Measured properties

[experimental] Cs2Mo3O10(H2O) (orthorhombic, 293 K): density = 4 g/cm³
[experimental] Sm (rhombohedral): density = 7.5 g/cm³